Measured properties

FeO (film, approximate, native oxide on iron film) | experimental | Néel temperature 200 K
DyCu4Al (P6/mmm, CaCu5 type) | experimental | Néel temperature 20 K